Experiment gives TlYTe2 (R-3m, α-NaFeO2 type) a unit cell of a = 4.47 Å, c = 24.32 Å.
Experiment gives TiAl (P4/mmm, L1_0) a unit cell of a = 4 Å, c = 4.08 Å.
Experiment gives Sr1.273CoO3 (2H-BaNiO3-related modulated composite, commensurate approximation, 11 times CoO3 subcell c1) a unit cell of c = 27.9 Å.
Experiments find that ErMg (Pm-3m, CsCl type, 298 K) has a unit cell of a = 3.758 Å.
Experiment gives Y (hexagonal) a unit cell of a = 3.647 Å, c = 5.731 Å.
Experiment gives CuAuTe4 (kostovite) a unit cell of a = 16.5 Å, b = 8.84 Å, c = 4.42 Å.
Experiments find that Mg6(SO4)(OH)10(H2O)7 (monoclinic, I121 cell setting) has a unit cell of a = 10.26 Å, b = 6.307 Å, c = 15.138 Å.
Experiments find that GdCa4O(BO3)3 has a unit cell of c = 3.559 Å.
Experiments find that TiSe (NiAs type) has a unit cell of a = 3.572 Å, c = 6.205 Å.
Experiment gives Ca2Al1.5Mn1.5(SiO4)3OH (piemontite) a unit cell of a = 8.95 Å, b = 5.7 Å.
Experiment gives Ti0.798Fe0.202 (Im-3m, bcc (A2)) a unit cell of a = 3.17 Å.
Experiments find that Er3Fe5O12 has a unit cell of a = 12.347 Å.
Experiment gives Zr(HPO4)2(H2O) (α, P21/c setting) a unit cell of a = 9.097 Å, b = 5.307 Å, c = 16.284 Å.
Experiments find that KZnF3 (perovskite, pseudocubic one-formula cell) has a unit cell of a = 4.055 Å.
Experiments find that Bi0.93Sm0.07FeO3 (R3c, ceramic, perovskite, R3c, sample has 4% Bi2Fe4O9 impurity) has a unit cell of a = 5.582 Å, c = 13.844 Å.
Experiments find that OsF6 (cubic) has a unit cell of a = 6.25 Å.
Experiments find that Ag2Te (hessite) has a unit cell of a = 8.09 Å, b = 4.48 Å, c = 8.96 Å.
Experiments find that CrSBr (294 K) has a unit cell of a = 3.5 Å, b = 4.76 Å, c = 7.96 Å.
Experiment gives K6V2(PO4)4 a unit cell of a = 9.578 Å, b = 11.097 Å, c = 18.127 Å.
Experiment gives CuHoPbSe3 (orthorhombic) a unit cell of a = 10.528 Å.
Experiments find that K has a unit cell of a = 5.23 Å.
Experiment gives K3Li2Ta5O15 (orthorhombic tungsten bronze, 298 K) a unit cell of a = 17.78 Å, b = 17.83 Å, c = 3.931 Å.
Experiments find that Al9Mn3Si (P63/mmc, β, hexagonal) has a unit cell of a = 7.5 Å, c = 7.772 Å.
Experiment gives SiC (α, 19-layer) a unit cell of a = 3.073 Å, c = 47.75 Å.